[experimental] Al2Si2O7 (298 K): formation enthalpy = -767.5 kcal/mol
[experimental] Cd(NO3)2(H2O)4: formation enthalpy = -394.23 kcal/mol
[experimental] Li2SiO3 (298 K): formation enthalpy = -381.2 kcal/mol
[experimental] RbClO4 (298 K): formation enthalpy = -104.5 kcal/mol
[experimental] CaSO4 (anhydrite, 298 K): formation enthalpy = -343.3 kcal/mol
[experimental] GdSn3 (Pm-3m, AuCu3 type): formation enthalpy = -49.65 kcal/mol
[experimental] SiC (298 K): formation enthalpy = -18 kcal/mol
[experimental] BaCO3 (precipitated, 291 K): formation enthalpy = -290.8 kcal/mol
[experimental] WSi2 (I4/mmm, MoSi2 type, 298 K): formation enthalpy = -22.2 kcal/mol
[experimental] Sb2S3 (black, 298 K): formation enthalpy = -40.5 kcal/mol
[experimental] (NH4)2SO4 (mascagnite): formation enthalpy = -282.2 kcal/mol
[experimental] RhO (298 K): formation enthalpy = -22 kcal/mol
[experimental] Nb2O5 (298 K): formation enthalpy = -454 kcal/mol
[experimental] NdSe (298 K): formation enthalpy = -86 kcal/mol
[experimental] Mn4N (ε, 298.15 K): formation enthalpy = -30.3 kcal/mol
[experimental] CsClO4 (298 K): formation enthalpy = -105.81 kcal/mol